Experiment gives La(Mg0.5Ti0.5)O3 (P21/c, ceramic, monoclinic perovskite, B-site ordered, microwave frequency) a static permittivity of 29.

Experiment gives Li2SO4(H2O) (tensor component 11, along x1 axis, 298 K) a static permittivity of 5.6.

Experiments find that S (molecular S8 solid) has a static permittivity of 4.1.

Experiments find that C (Fd-3m, diamond, at 45 MHz-20 GHz) has a static permittivity of 5.74.

Experiments find that BaCO3 (witherite, at 75 cm wavelength, along c) has a static permittivity of 6.35.

Experiments find that Na0.99Ca0.01Al1.01Si2.99O8 (albite, at radio frequency) has a static permittivity of 5.45.

Experiments find that Ca0.3La0.1333Li0.25Nd0.25TiO3 (ceramic, microwave) has a static permittivity of 105.

Experiments find that Al2SiO5 (sillimanite, 298 K) has a static permittivity of 11.

Experiments find that RbCl (Fm-3m, NaCl structure, at 1 MHz, 302 K) has a static permittivity of 4.94.

Experiment gives Al0.85Sc0.15N (P63mc, film, wurtzite, c-textured sputtered film, along c) a static permittivity of 14.1.

Experiments find that SiO2 (amorphous, at 8.5 GHz) has a static permittivity of 3.82.

Experiments find that Mn(NH4)2(SO4)2(H2O)6 (along b) has a static permittivity of 5.91.